Measurements on MnCl2(H2O)4 (water H2O(4), second H, for O-H) yield a bond length of 0.956 Å. Measurements on H2O (ice, O-H...O hydrogen-bonded oxygen-oxygen distance, for O-O) yield a bond length of 2.76 Å. Measurements on SrTiO3 (Pm-3m, cubic perovskite, for Ti-O) yield a bond length of 1.952 Å. Measurements on MgAl3BSiO9 (Pnma, grandidierite, mean over Al2 site AlO6 octahedron, for Al-O, 298 K) yield a bond length of 1.9094 Å. By experiment, one obtains for NH4Br (Fm-3m, NaCl type (B1), for N-Br) a bond length of 3.437 Å. By experiment, one obtains for MgSe (Fm-3m, NaCl type, mean octahedral M-X distance, for Mg-Se) a bond length of 2.725 Å. By experiment, one obtains for Zn2Mo3O8 (Mo1-O4 bond, for Mo-O) a bond length of 2.002 Å. Measurements on Cs6C60 (powder, bcc, for Cs-C) yield a bond length of 3.38 Å. By experiment, one obtains for FeO (Fm-3m, NaCl structure, for Fe-O) a bond length of 2.17 Å. Measurements on WO3 (shorter of the listed distances for this pair, for W-O) yield a bond length of 1.72 Å. Measurements on GdP (Fm-3m, NaCl type (B1), for Gd-P) yield a bond length of 2.854 Å. Measurements on SrO (for Sr-O) yield a bond length of 2.59 Å. By experiment, one obtains for Ta3TeI7 (P63mc, within Ta3 cluster, for Ta-Ta) a bond length of 3.004 Å. By experiment, one obtains for CsHSO4 (mean S-O to non-hydroxyl oxygen, for S-O) a bond length of 1.445 Å. Measurements on Y2BeO4 (average in BeO3 groups, for Be-O) yield a bond length of 1.543 Å. By experiment, one obtains for Ti (P63/mmc, α, close packed hexagonal, for Ti-Ti, 293 K) a bond length of 2.8939 Å.